Reported measurements

When C (amorphous, amorphous carbon) is measured, the longitudinal speed of sound is 3.88 km/s.
Researchers measured Bi12GeO20 (cubic, Hill average of single-crystal constants, adiabatic, 295 K) and found that its longitudinal speed of sound is 3.237 km/s.
Researchers measured C (cubic, quasi-isotropic, 298 K) and found that its longitudinal speed of sound is 18.108 km/s.
When MgO (along [1-10], 296 K) is measured, the longitudinal speed of sound is 9.9074 km/s.
When Sr(NO3)2 (cubic, along [110], 298 K) is measured, the longitudinal speed of sound is 4.05 km/s.
When Si is measured, the longitudinal speed of sound is 9.04 km/s.
When BaSO4 (barite, isotropic polycrystalline average) is measured, the longitudinal speed of sound is 4.49 km/s.
When MgAl2O4 (Fd-3m, spinel, natural ordered spinel, isotropic average from single-crystal elastic constants, 298 K) is measured, the longitudinal speed of sound is 9.956 km/s.
When BeO (298 K) is measured, the longitudinal speed of sound is 12.16 km/s.
When Si3N4 (approximate) is measured, the longitudinal speed of sound is 11 km/s.
When Ho2O3 (Ia-3, polycrystal, Mn2O3 type, 298 K) is measured, the longitudinal speed of sound is 5.139 km/s.
When BaO (Fm-3m, rock salt, Hill average from single-crystal constants, 298 K) is measured, the longitudinal speed of sound is 4.253 km/s.